Values from experiment

According to lab measurements, Dy (to hR9) has a transition pressure of 7 GPa.
In the laboratory, CdTe (Fm-3m, NaCl, to site-ordered Cmcm structure) shows a transition pressure of 10.1 GPa.
In the laboratory, CdSe (Fm-3m, NaCl, to Cmcm, on pressure increase, 298 K) shows a transition pressure of 27 GPa.
According to lab measurements, KAlGe3O8 (KAlSi3O8 type, to BaMn8O16 type, 1373 K) has a transition pressure of 3.5 GPa.
According to lab measurements, FeCO3 (R-3c, siderite, to orthorhombic siderite II (Pmm2), approximate onset on laser heating, phases coexist, 1400 K) has a transition pressure of 50 GPa.
According to lab measurements, GeO2 (α-quartz type, to amorphous state, on compression) has a transition pressure of 6.5 GPa.
According to lab measurements, Na3MnF6 (P21/c, monoclinic P21/n, to isosymmetric P21/n phase, reoriented Jahn-Teller elongation) has a transition pressure of 2.2 GPa.
According to lab measurements, Sr (bcc, to beta-Sn type) has a transition pressure of 24 GPa.